Values from experiment

- Zr(OH)4 (288 to 298 K): density (experimental) 3.25 g/cm³
- EuB6 (cubic, 298 K): density (experimental) 4.91 g/cm³
- Cu(NO3)2(H2O)6 (288 to 298 K): density (experimental) 2.05 g/cm³
- Cr (at STP): density (experimental) 7.19 g/cm³